Reported measurements

YCo5 (hexagonal) by measurement -> saturation magnetisation 1.1 T
Ni (Fm-3m, film, fcc) by measurement -> saturation magnetisation 0.5 T
Fe (powder, approximate, submicron recording particles) by measurement -> saturation magnetisation 2.1 T
Fe0.880Si0.120 (composition converted from wt% Si) by measurement -> saturation magnetisation 1.8 T
Co (hcp, 0 K) by measurement -> saturation magnetisation 1.8 T
Eu1.0Tm2.0Ga0.6Fe4.4O12 (Ia-3d, film, garnet) by measurement -> saturation magnetisation 0.075 T
Fe0.748Al0.252 by measurement -> saturation magnetisation 1.2 T
NiFe2O4 (Fd-3m, spinel, approximate value) by measurement -> saturation magnetisation 0.38 T
NiFe2O4 (spinel, 0 K) by measurement -> saturation magnetisation 0.38 T
Ni0.7Fe0.3 by measurement -> saturation magnetisation 1.3 T
BaGa0.8Fe11.2O19 (ceramic, M-type hexaferrite, sintered at 920 C with 3 wt% Bi2O3, about 4-7% porosity, fields to 15 kOe, 298 K) by measurement -> saturation magnetisation 0.26 T
Ni0.8Fe0.2 (fcc, 290 K) by measurement -> saturation magnetisation 1 T
CoFe2O4 (0 K) by measurement -> saturation magnetisation 0.56 T
Ba5MgZnTi3Fe12O31 (18H, 298 K) by measurement -> saturation magnetisation 0.12 T
Fe2O3 (maghemite (γ)) by measurement -> saturation magnetisation 0.5 T
Fe (film, epitaxial 10 and 14 nm layers in multilayer) by measurement -> saturation magnetisation 2.2 T